Reported measurements

Cu (film, at 600 nm, thin film deposited in vacuum) | measured | refractive index 0.186
CaMn2O4 (at 589 nm, marokite, approximate, greatest principal value) | measured | refractive index 2.42
Ca6(H2O)6Mn9O6(PO4)9(H2O)3 (Cc, at 589 nm, robertsite, greatest principal value) | measured | refractive index 1.82
CoCO3 (at 589 nm, sphaerocobaltite, greatest principal value) | measured | refractive index 1.855
ZnS (powder, average index) | measured | refractive index 2.37
Al4SiO8 (at 486.1 nm, mullite, middle principal value) | measured | refractive index 1.656
CaMg2Si4O10(OH)2 (at 589 nm, calciotalc, least principal value) | measured | refractive index 1.565
KB5O8(H2O)4 (at 216.8 nm, along c, 298 K) | measured | refractive index 1.4962
Ca3V10O28(H2O)16 (at 589 nm, greatest principal value) | measured | refractive index 1.82
LiAlSi2O6 (at 589 nm, spodumene, natural mineral, sodium content unknown, middle principal value) | measured | refractive index 1.67
ZnSe (mean value) | measured | refractive index 2.4
Sc2O3 (film, at 800 nm, polycrystalline film) | measured | refractive index 1.966